Measurements on Ca0.6Sm0.4Mg0.2Ti0.8O3 (ceramic, at 4.8 GHz) yield a static permittivity of 42.

By experiment, one obtains for BaTiO3 (4mm, constant strain, along a) a static permittivity of 1970.

By experiment, one obtains for PbIn0.12Mg0.14Nb0.4Ti0.34O3 (ceramic, doped with 1 mol% Mn) a static permittivity of 1382.

Measurements on CaAl2Si4O12(H2O)6 (chabazite, natural mineral, at about 3000 Hz) yield a static permittivity of 10.